According to lab measurements, La3Ga5SiO14 (P321, langasite, 1224 K) has an elastic constant C66 of 38 GPa.

According to lab measurements, TeO2 (paratellurite, 293 K) has an elastic constant C66 of 66.8 GPa.

According to lab measurements, U (α, 298 K) has an elastic constant C66 of 74.33 GPa.

According to lab measurements, TiO2 (P42/mnm, rutile) has an elastic constant C66 of 188.6 GPa.

In the laboratory, U (α, orthorhombic) shows an elastic constant C66 of 74 GPa.

In the laboratory, YbAgGe (P-62m, zero magnetic field, 4.2 K) shows an elastic constant C66 of 25 GPa.

In the laboratory, LiTaO3 (constant field, 298 K) shows an elastic constant C66 of 93 GPa.

In the laboratory, KAlSi3O8 (orthoclase, natural mineral, first of two data sets) shows an elastic constant C66 of 34.2 GPa.

In the laboratory, PbTiO3 (tetragonal) shows an elastic constant C66 of 104 GPa.

According to lab measurements, URu2Si2 (80 K) has an elastic constant C66 of 121 GPa.

In the laboratory, TiO2 (tetragonal) shows an elastic constant C66 of 189 GPa.

In the laboratory, Mg1.86Fe0.14SiO4 (olivine, 298 K) shows an elastic constant C66 of 79 GPa.

According to lab measurements, Sn (white, 288 K) has an elastic constant C66 of 23.36 GPa.

According to lab measurements, Gd2(MoO4)3 has an elastic constant C66 of 33.1 GPa.

In the laboratory, Ba2NaNb5O15 shows an elastic constant C66 of 76 GPa.

According to lab measurements, CdS (P63mc, wurtzite) has an elastic constant C66 of 16.3 GPa.

According to lab measurements, MgSiO3 (enstatite (orthorhombic pyroxene), 298 K) has an elastic constant C66 of 81.6 GPa.

According to lab measurements, Co (P63/mmc, hcp, 373 K) has an elastic constant C66 of 68.6 GPa.

According to lab measurements, CdS (P63mc, wurtzite, isothermal) has an elastic constant C66 of 16 GPa.

In the laboratory, LiNbO3 (R3c, congruent composition) shows an elastic constant C66 of 72.8 GPa.

In the laboratory, In (I4/mmm, tetragonal, In type) shows an elastic constant C66 of 12 GPa.

In the laboratory, SiO2 (α-quartz, constant electric field) shows an elastic constant C66 of 39.88 GPa.

In the laboratory, U (orthorhombic, 298 K) shows an elastic constant C66 of 74.3 GPa.

According to lab measurements, AgGaS2 has an elastic constant C66 of 30.8 GPa.